Q: What density has been measured for OsO4?
A: 5.1 g/cm³.

Q: What density has been measured for FePO4(H2O)2 (Pbca, strengite, calculated from X-ray cell)?
A: 2.848 g/cm³.

Task: give the experimental result for PbTiO3 (perovskite, from unit-cell volume).
Answer: density 8.014 g/cm³

Q: What density has been measured for GeTe (rhombohedral, low-temperature)?
A: 6.29 g/cm³.

Task: give the experimental result for Ce6Ga3.33S14 (Ce6Al3.33S14 type).
Answer: density 4.77 g/cm³

Q: What density has been measured for Pt0.908Ru0.092?
A: 20.67 g/cm³.

Q: What density has been measured for SnCl2 (orthorhombic)?
A: 3.95 g/cm³.

Task: give the experimental result for Ag0.9164In0.0836 (298 K).
Answer: density 10.354 g/cm³

Q: What density has been measured for V2AlC (211 MAX phase, theoretical density from lattice parameters)?
A: 4.87 g/cm³.

Task: give the experimental result for As2O3 (claudetite).
Answer: density 4.1863 g/cm³

Task: give the experimental result for CrSi2 (300 K).
Answer: density 5 g/cm³

Task: give the experimental result for Sn (β, 293 K).
Answer: density 7.29 g/cm³